Table 7. Bandgap of some solids
Material	$E_g$ (eV)
Ti5S	0
MgTiO3	3.7